Measured properties

- KCl (298 K): elastic constant C11 (measured) 39.9 GPa
- EuF2 (Fm-3m, fluorite, 77 K): elastic constant C11 (measured) 121.6 GPa
- ZnTe (F-43m, cubic ZnS structure): elastic constant C11 (measured) 71.3 GPa
- PbMoO4 (293 K): elastic constant C11 (measured) 108 GPa
- Si (cubic): elastic constant C11 (measured) 165.6 GPa
- (ZrO2)0.919(Y2O3)0.081 (cubic): elastic constant C11 (measured) 401.8 GPa
- Cu (Fm-3m, fcc, 298 K): elastic constant C11 (measured) 168.1 GPa
- Ca3Fe2Si3O12 (andradite, garnet, 96 mol% andradite, 298 K): elastic constant C11 (measured) 289 GPa
- Ti0.8619Cr0.1381 (bcc, brine quenched): elastic constant C11 (measured) 139.9 GPa
- PbS (Fm-3m, rock salt, 300 K): elastic constant C11 (measured) 126.1 GPa
- PbMg0.2233Nb0.4467Ti0.33O3 (domain-engineered multidomain, (001) cut, macroscopic 4mm, 298 K): elastic constant C11 (measured) 115 GPa
- W (Im-3m, bcc): elastic constant C11 (measured) 532.6 GPa
- Zr0.92Y0.16O2.08 (Fm-3m, cubic, ZrO2 with 8 mol% Y2O3): elastic constant C11 (measured) 401 GPa
- Cu2MnAl (bcc, 298 K): elastic constant C11 (measured) 135.3 GPa
- Rb (cubic, 298 K): elastic constant C11 (measured) 2.96 GPa
- Ge (high purity, 293 K): elastic constant C11 (measured) 128.53 GPa
- GaAs (adiabatic, 298 K): elastic constant C11 (measured) 118.8 GPa
- SiO2 (amorphous, fused silica, isotropic glass, average of several measurements, 300 K): elastic constant C11 (measured) 77.806 GPa
- RbCl (Fm-3m, NaCl type, 298 K): elastic constant C11 (measured) 36.589 GPa
- CsCl (cubic, 298 K): elastic constant C11 (measured) 36.4 GPa
- Fe0.95O (cubic, 298 K): elastic constant C11 (measured) 217 GPa
- Au (adiabatic, 298 K): elastic constant C11 (measured) 186 GPa
- H2O (P63/mmc, ice Ih, isothermal, corrected from adiabatic data, 257 K): elastic constant C11 (measured) 13.67 GPa
- AlSb (cubic): elastic constant C11 (measured) 87.7 GPa
- Re (298 K): elastic constant C11 (measured) 612.5 GPa
- KBr: elastic constant C11 (measured) 35 GPa
- Al72Pd19.5Mn8.5 (quasicrystal): elastic constant C11 (measured) 218 GPa
- SrO (Fm-3m, rocksalt): elastic constant C11 (measured) 170 GPa
- Cu (300 K): elastic constant C11 (measured) 168 GPa
- MnO (300 K): elastic constant C11 (measured) 223.5 GPa
- AlSb (F-43m, zinc blende, 300 K): elastic constant C11 (measured) 87.69 GPa
- InSb (F-43m, zincblende): elastic constant C11 (measured) 65.9 GPa